Experimental results

Sr2CrReO6 (double perovskite, at high field of about 20 T) | measured | saturation moment per atom 0.138 μB
Zn0.85V0.15O (film, dilute magnetic oxide film, printed per 3d dopant ion) | measured | saturation moment per atom 0.038 μB
Co0.9724Rh0.0276 (Fm-3m, fcc, extrapolated to 0 K, 0 K) | measured | saturation moment per atom 1.7 μB
Tb3Fe27.0Cr2.0 (C2/m, powder, 4.2 K) | measured | saturation moment per atom 0.666 μB
Co0.944Cr0.056 | measured | saturation moment per atom 1.42 μB
LaCo13 (4.2 K) | measured | saturation moment per atom 1.47 μB
Fe2Zr (Fd-3m, C15, 4.2 K) | measured | saturation moment per atom 1.07 μB
EuRu4P12 (filled skutterudite, at 5 T, only about 60% of Eu orders, impurity phases suspected, 5 K) | measured | saturation moment per atom 0.253 μB
CoFe2O4 (Fd-3m, spinel) | measured | saturation moment per atom 0.563 μB
Co2MnGe (5 K) | measured | saturation moment per atom 1.25 μB
HoFeO3 (orthoferrite, weak ferromagnetic moment of canted antiferromagnet) | measured | saturation moment per atom 0.0082 μB
GdCo4B | measured | saturation moment per atom 0.533 μB
Co2TiSn (low temperature compared to Tc) | measured | saturation moment per atom 0.5 μB
LaCo13 (Fm-3c, NaZn13 type) | measured | saturation moment per atom 1.45 μB
YFe10V2 (I4/mmm, ThMn12 type, 4.2 K) | measured | saturation moment per atom 1.31 μB
Fe (cubic, 4.2 K) | measured | saturation moment per atom 2.22 μB
FePd3 (Pm-3m, Cu3Au type, ordered state, 0 K) | measured | saturation moment per atom 1.09 μB
GdCo0.8Cu4.2 (4.2 K) | measured | saturation moment per atom 1.07 μB
Co2MnGe | measured | saturation moment per atom 1.28 μB
La2NiMnO6 (film, double perovskite, on LaAlO3, grown at 300 mTorr O2, approximate, 10 K) | measured | saturation moment per atom 0.4 μB
MnFe2O4 (Fd-3m, spinel, approximate) | measured | saturation moment per atom 0.657 μB
Gd3Co11B4 (P6/mmm) | measured | saturation moment per atom 0.633 μB
Tm3Fe5O12 (garnet, 0 K) | measured | saturation moment per atom 0.06 μB
Tm2Co7B3 (at 4 T, 4 K) | measured | saturation moment per atom 0.508 μB